In the laboratory, Os (elastic) shows a Debye temperature of 431 K.
According to lab measurements, Ta (Debye fit near T = 0.3 theta, calorimetric) has a Debye temperature of 230 K.
According to lab measurements, NaBr (low-temperature limit, calorimetric) has a Debye temperature of 225 K.
According to lab measurements, Zr0.92Y0.08O1.96 (approximate literature value) has a Debye temperature of 510 K.
In the laboratory, Ar (solid) shows a Debye temperature of 95 K.
According to lab measurements, Pd (effective bulk value, high-energy LEED limit, diffraction) has a Debye temperature of 274 K.
In the laboratory, HfNi2Al (Fm-3m, Heusler) shows a Debye temperature of 287 K.
According to lab measurements, Ti0.9064Cr0.0936 (β (bcc), from measured elastic constants by VRH averaging, elastic) has a Debye temperature of 334 K.
In the laboratory, Mg (hcp, 0 K) shows a Debye temperature of 396 K.
According to lab measurements, Zr (P63/mmc, hcp, calorimetric) has a Debye temperature of 250 K.
According to lab measurements, WO3 (calorimetric, 1 to 55 K) has a Debye temperature of 380 K.
In the laboratory, CdGeP2 (T to 0 K limit) shows a Debye temperature of 340 K.
In the laboratory, TaC (Fm-3m, NaCl type, diffraction, 298 K) shows a Debye temperature of 459 K.
In the laboratory, FePt (P4/mmm, L1_0) shows a Debye temperature of 340 K.
In the laboratory, NaCl (approximate rounded value, literature scatter up to 20%) shows a Debye temperature of 300 K.
In the laboratory, RbCl (Fm-3m, NaCl type) shows a Debye temperature of 186 K.